Laboratory data

- Gd3MgFe3SiO12 (Ia-3d, garnet): unit cell (lab-measured) a = 12.38 Å
- GaFeO3 (κ): unit cell (lab-measured) b = 8.74 Å, c = 9.38 Å
- CoGe2 (Ce (Strukturbericht)): unit cell (lab-measured) a = 5.65 Å, b = 5.65 Å, c = 10.8 Å
- BaWO4 (I41/a, scheelite): unit cell (lab-measured) a = 5.64 Å, c = 12.7 Å